Measured properties

By experiment, one obtains for Ba3MgTa1.8W0.1Ti0.1O9 (ceramic, microwave frequency) a static permittivity of 22.
By experiment, one obtains for Ba0.6Sr0.4TiO3 (film, perovskite, at 1 GHz, pulsed laser deposited film) a static permittivity of 470.
Measurements on NaCl (at 100 Hz to 10 MHz, 298 K) yield a static permittivity of 5.9.
Measurements on LiNbO3 (along c, 300 K) yield a static permittivity of 27.9.
Measurements on Se (P3121, grey, hexagonal, at 3.3 cm wavelength) yield a static permittivity of 8.5.
Measurements on CaTiO3 (film, at 2.3 GHz) yield a static permittivity of 155.
Measurements on ZrO2 (approximate value) yield a static permittivity of 25.
Measurements on Sr6Ta2O11 (face-centered cubic) yield a static permittivity of 14.3.
Measurements on SrO (Fm-3m, NaCl type) yield a static permittivity of 13.2.
By experiment, one obtains for Al2O3 (ceramic, 99.5% alumina, at 1 MHz, 296 K) a static permittivity of 9.43.
Measurements on SrTiO3 (at 1 kHz, 298 K) yield a static permittivity of 233.
By experiment, one obtains for S a static permittivity of 3.6.
By experiment, one obtains for SiO2 (amorphous, fused silica, 100 Hz to 10 GHz, 300 K) a static permittivity of 3.78.
Measurements on Mg3Tb4Al44O75 (ceramic, magnetoplumbite, microwave frequency, nominal composition, minor unknown phase) yield a static permittivity of 18.3.
Measurements on Zn1.8Ti0.2Zr0.6Fe0.4O4 (β) yield a static permittivity of 32.
By experiment, one obtains for Ba4.5Nd9Ti18O54 (ceramic, typical value for ceramics) a static permittivity of 88.
By experiment, one obtains for BeO (ceramic, 99.5% BeO ceramic, at 1 MHz) a static permittivity of 6.7.
Measurements on SiO2 (amorphous, fused silica Corning 7940, at 1 kHz, 298 K) yield a static permittivity of 3.83.
Measurements on Ta2O5 (α, at 1 kHz, in the basal plane, 77 K) yield a static permittivity of 30.
Measurements on PbTiO3 (film, MOD film on platinum-coated silicon, 298 K) yield a static permittivity of 100.
Measurements on Sr4Ti3O10 (ceramic, at 2.2 GHz) yield a static permittivity of 76.1.
By experiment, one obtains for SiO2 (amorphous, silica glass, at 100 MHz, 293 K) a static permittivity of 3.81.
Measurements on Ca0.2Sr0.8SiO3 (ceramic, microwave frequency) yield a static permittivity of 6.62.
By experiment, one obtains for MgNiSiO4 (Pnma, ceramic, olivine, microwave frequency, 91.1% dense) a static permittivity of 6.61.